Experimental results

| composition | Young's modulus [GPa], lab-measured |
|---|---|
| Ge (along [111], 300 K) | 154 |
| Al6Si2O13 (ceramic, mullite, monolithic ceramic, may contain glassy grain-boundary phase) | 230 |
| C (Fd-3m, diamond, 298 K) | 1050 |
| In (A6) | 10.6 |
| Nb (polycrystal, 298 K) | 117 |
| Ta (Im-3m, bcc) | 186.33 |
| Ni (fcc, 298 K) | 220.65 |
| Ta (isotropic aggregate, 293 K) | 185 |